TlFeSe₂ and iron disilicide (FeSi₂) have band gaps of 0.68 and 0.85 eV, respectively.